composition, source, spontaneous polarisation [μC/cm²]
KNbO3, experimental, 41
"LiH3(SeO3)2 (Pc, along perpendicular to (001), 298 K)", experimental, 15
"LiTaO3 (R3c, lithium niobate type, approximate)", experimental, 50
CuCrO2, experimental, 0.016
"Ni3B7O13I (boracite, 4 K)", experimental, 0.08
"(NH4)2SO4 (maximum, below Curie point)", experimental, 0.465
"BaTiO3 (tetragonal, approximate value, along c)", experimental, 26
"BiFeO3 (film, remanent, epitaxial on (001) SrTiO3, pseudocubic indices, along [001])", experimental, 55